compound & method & unit cell \\
\hline
CsC60 (Fm-3m, NaCl type, 473 K) & experiment & a = 14.115 Å \\
Ca4AlSi(SO4)F13(H2O)12 (Fd-3, meniaylovite) & experiment & a = 16.71 Å \\
Fe (Fm-3m, γ (ccp), 1663 K) & experiment & a = 3.687 Å \\
Na2U2O7 (R-3m) & experiment & a = 3.911 Å, c = 17.857 Å \\
Tl2Ba2Ca3Cu4O12 (I4/mmm, tetragonal, unspecified oxygen excess delta) & experiment & a = 3.85 Å, c = 41.984 Å \\
RbO2 (I4/mmm, tetragonal CaC2 type) & experiment & a = 4.24 Å, c = 7.03 Å \\
Bi2O(PO4)(OH) (smrkovecite) & experiment & a = 6.954 Å, b = 7.494 Å, c = 10.869 Å \\
NdTe (Fm-3m, NaCl type) & experiment & a = 6.249 Å \\
YBa2Cu3O7 (powder, orthorhombic, oxygen content 7-delta) & experiment & a = 3.822 Å, b = 3.891 Å, c = 11.677 Å \\
Ni3Sn (P63/mmc, LT, Mg3Cd type) & experiment & c = 4.251 Å \\
Pb2Sr2Y0.5Ca0.5Cu3O8 (polycrystal, orthorhombic) & experiment & a = 5.37 Å, b = 5.42 Å, c = 15.79 Å \\
AgSbTe2 (LiFeO2 type (NaCl superstructure or random)) & experiment & a = 6.078 Å \\
Rb2Ca2(SO4)3 (P213, langbeinite) & experiment & a = 10.57 Å \\
SrMoO3 (cubic perovskite) & experiment & a = 3.976 Å \\
CuGaSe2 (I-42d, film, chalcopyrite, 298 K) & experiment & a = 5.637 Å, c = 10.992 Å \\
YBa2Cu4O8 (124, orthorhombic) & experiment & a = 3.84 Å, b = 3.87 Å, c = 27.24 Å \\
Cd3As2 (P42/nmc, D5_9 type) & experiment & a = 8.97 Å, c = 12.68 Å \\
Ni0.63Ge0.37 (P63/mmc, NiAs type) & experiment & a = 3.849 Å \\
YbAl0.60Mn0.40B4 (powder, α) & experiment & a = 5.901 Å, b = 11.411 Å, c = 3.44 Å \\
LiCo0.5Ti0.5O2 (Fm-3m, disordered NaCl type) & experiment & a = 4.166 Å \\
Nb3In (Pm-3n, A15) & experiment & a = 5.303 Å \\
Na2CaGe2O6 (R-3m, hexagonal axes, disordered Ca/Na) & experiment & a = 10.788 Å, c = 13.46 Å \\
CuFeS2 (chalcopyrite) & experiment & a = 5.25 Å \\
MgO (Fm-3m, NaCl type (B1), 1570 K) & experiment & a = 4.282 Å \\
Na2TiZn2GeO7 (Na2TiZn2(SiO4)O3 type) & experiment & a = 20.453 Å, b = 11.844 Å, c = 5.221 Å \\
GaAs (F-43m, zinc-blende) & experiment & a = 5.64 Å \\
ZrV1.5Mo0.5O7.25 (Pa-3, cubic) & experiment & a = 8.897 Å \\
BaHgSnS4 (β, orthorhombic) & experiment & a = 10.845 Å \\
ScTe (hexagonal, 298 K) & experiment & a = 4.12 Å, c = 6.748 Å \\
Cu2Y2O5 (powder, orthorhombic indexing, short axis c') & experiment & c = 3.495 Å \\
K1.32ZrSi3O9(H2O)1.5(H3O)0.69 (R32, hilairite type, K-exchanged hilairite, 90 C exchange, 298 K) & experiment & a = 10.678 Å, c = 7.944 Å \\
U6Co (body-centered tetragonal) & experiment & a = 10.36 Å, c = 5.21 Å \\